compound, source, optical gap [eV]
"CrSi2 (film, indirect transition, Kubelka-Munk plot)", experimental, 0.35
Si (onset of absorption), experimental, 1.17
"Zn0.8Li0.2O (film, direct, nominal Li content, sol-gel film on glass, Tauc plot)", experimental, 3.22
"GaN (optical absorption, 298 K)", experimental, 3.43
"HgGa2Se4 (I-4, ordered vacancy compound, unpolarized, if data analysed as indirect transitions, optical absorption)", experimental, 1.79
"BaTaO2N (powder, perovskite, from absorption onset wavelength, diffuse reflectance)", experimental, 1.9
"TiO2 (film, mixed anatase/rutile, as-deposited by HiPIMS on glass, mixed-phase coating)", experimental, 3.21
"Si (amorphous, film, a-Si:H, hydrogenated, p-type, heavily boron-doped, 13 MHz glow discharge)", experimental, 1.51
"In2O3 (film, direct allowed, 74.3 nm thick, O2 pressure 7E-5 mbar, annealed at 400 C, Tauc plot)", experimental, 3.6
"TiO2 (film, N-S co-doped sol-gel, iron-oxide contaminated, on hydroxylated stainless steel, diffuse reflectance)", experimental, 2.89
"SiTe (amorphous, mobility edge to mobility edge transition, pump-probe reflectivity)", experimental, 1.24
"Sb2S3 (approximate onset of intrinsic absorption, 300 K)", experimental, 1.7